Laboratory data

formula, source, defect level below the conduction band [eV]
"ZrO2 (film, nanocrystalline film, approximate, for grain-boundary defect, 298 K)", measured, 0.6
"C (diamond, substitutional donor, for N)", measured, 1.6
"Si (acceptor, for Ta)", measured, 0.22
"Si (electron-irradiated, for vacancy-phosphorus centre (E-centre))", measured, 0.43
"Si (single acceptor, substitutional Ni-H complex, for NiH)", measured, 0.17
"SiC (4H, acceptor, for Ti)", measured, 0.16
"SiC (F-43m, 3C, donor, for N, 300 K)", measured, 0.06
"SiC (P63mc, 4H, donor, thermal ionisation energy, one of two levels, for N)", measured, 0.033